{"formula": "Cu (bulk, approximate value)", "source": "lab-measured", "resistivity [μΩ cm]": 1.7}
{"formula": "TiC (Fm-3m, rock salt)", "source": "lab-measured", "resistivity [μΩ cm]": 52.5}
{"formula": "Pt (77 K)", "source": "lab-measured", "resistivity [μΩ cm]": 1.74}
{"formula": "Nb0.7W0.3 (arc-cast)", "source": "lab-measured", "resistivity [μΩ cm]": 23}
{"formula": "Os", "source": "lab-measured", "resistivity [μΩ cm]": 8.5}
{"formula": "La (α, dhcp, 298 K)", "source": "lab-measured", "resistivity [μΩ cm]": 61.5}
{"formula": "Li (350 K)", "source": "lab-measured", "resistivity [μΩ cm]": 11.45}
{"formula": "TaC (cubic)", "source": "lab-measured", "resistivity [μΩ cm]": 42}
{"formula": "Al (bulk)", "source": "lab-measured", "resistivity [μΩ cm]": 2.67}
{"formula": "Li (conductivity, 273 K)", "source": "lab-measured", "resistivity [μΩ cm]": 8.55}
{"formula": "Ho (at normal temperature, along c)", "source": "lab-measured", "resistivity [μΩ cm]": 59.9}
{"formula": "Ru (hcp)", "source": "lab-measured", "resistivity [μΩ cm]": 6.7}